Experimental results

Q: What superconducting temperature has been measured for LaO0.5F0.5BiS2 (not bulk superconductivity)?
A: 2.5 K.

Task: give the experimental result for HgBa2Ca2Cu3O8 (Hg1223, with unspecified excess oxygen delta).
Answer: superconducting temperature 133 K

Q: What superconducting temperature has been measured for LaRu4Sb12 (filled skutterudite)?
A: 2.8 K.

Task: give the experimental result for V76Sb24 (Pm-3n, A15).
Answer: superconducting temperature 0.8 K

Q: What superconducting temperature has been measured for Mo3Os (Pm-3n, A15)?
A: 11.68 K.

Task: give the experimental result for Nb0.7Zr0.3 (Im-3m, A2 (bcc)).
Answer: superconducting temperature 11 K

Q: What superconducting temperature has been measured for Bi2Cs (Fd-3m, C15, MgCu2 type Laves)?
A: 4.8 K.

Q: What superconducting temperature has been measured for NbN0.65C0.24 (Fm-3m, B1 (NaCl), onset; analysed composition, O:Nb 0.001)?
A: 17.6 K.

Task: give the experimental result for Nb2SnTa0.5V0.5 (Pm-3n, A15).
Answer: superconducting temperature 12.2 K

Task: give the experimental result for Tl2Ba2CaCu2O8 (onset).
Answer: superconducting temperature 110 K

Task: give the experimental result for YMo6Se8 (R-3, Chevrel phase, rhombohedral).
Answer: superconducting temperature 6.2 K

Task: give the experimental result for Fe3Si5Tm2 (Sc2Fe3Si5 type).
Answer: superconducting temperature 1.3 K

Q: What superconducting temperature has been measured for MgZn (oP4 (AuCd type))?
A: 0.9 K.

Task: give the experimental result for HgBa2Ca2Cu3O8 (Hg-1223, highest reported).
Answer: superconducting temperature 135 K

Q: What superconducting temperature has been measured for La1.85Sr0.15CuO4 (ceramic)?
A: 39 K.

Task: give the experimental result for Eu1.85Ce0.15CuO4 (onset of resistive transition).
Answer: superconducting temperature 21 K

Task: give the experimental result for NdMo6Se8 (Chevrel (PbMo6S8 type)).
Answer: superconducting temperature 8.2 K

Q: What superconducting temperature has been measured for NbN?
A: 17.2 K.

Task: give the experimental result for LaRhSi (cubic).
Answer: superconducting temperature 4.35 K

Q: What superconducting temperature has been measured for Ba0.6K0.4Fe2As2 (optimum doping)?
A: 38 K.

Q: What superconducting temperature has been measured for Ge2Zr (oC12 (ZrSi2))?
A: 0.3 K.

Task: give the experimental result for Nb3Al.
Answer: superconducting temperature 18.7 K

Task: give the experimental result for Bi2Sr2CaCu2O8 (Bi2212, slightly overdoped).
Answer: superconducting temperature 87 K

Q: What superconducting temperature has been measured for RuSr2Gd1.4Ce0.6Cu2O10 (I4/mmm, polycrystal, Ru-1222, zero resistance, oxygen-deficient O10-δ, nominal Ce content)?
A: 40 K.

Task: give the experimental result for HgBa2Ca3Cu4O10 (polycrystal, Hg-1234, optimally doped).
Answer: superconducting temperature 125 K

Q: What superconducting temperature has been measured for YBa2Cu3O7 (oxygen-deficient, O7-x)?
A: 92 K.

Task: give the experimental result for Be35Zr65 (amorphous, metallic glass).
Answer: superconducting temperature 2.6 K

Task: give the experimental result for CuRh2Se4 (Fd-3m, spinel).
Answer: superconducting temperature 3.48 K

Q: What superconducting temperature has been measured for V3Si (Pm-3n, A15, before irradiation, long-range order 0.95)?
A: 17 K.

Q: What superconducting temperature has been measured for La1.775Sr0.225CuO4 (tetragonal)?
A: 29 K.

Q: What superconducting temperature has been measured for V5Nb35Mo35Ir10Pt15 (Pm-3n, A15)?
A: 5.18 K.

Task: give the experimental result for PdSbTe (cobaltite type, approximate).
Answer: superconducting temperature 1.2 K